| compound | Curie temperature [K], lab-measured |
|---|---|
| Gd1.35Y1.64Pb0.02Fe3.93Mn0.62Ga0.43O12 (film, (110) epitaxial garnet film) | 438 |
| FePd (P4/mmm, L1_0) | 749 |
| MnFeP0.5As0.5 | 280 |
| CeS1.457 (I-43d, Th3P4 type) | 2.8 |
| Gd (hexagonal) | 292.5 |
| Ni2MnGa (stoichiometric, approximate value) | 376 |
| Mn1.055Co0.945Ge (first-order magnetostructural transition, in 0.1 T) | 314 |
| Fe74Pt6B20 (amorphous) | 728 |
| TbFe2H4 (Fd-3m, C15) | 326 |
| Fe (approximate) | 1040 |
| Rb2CuF4 (K2NiF4 type) | 6.05 |
| Fe2F5(H2O)2 (ferrimagnetic ordering, printed as T_N) | 48.5 |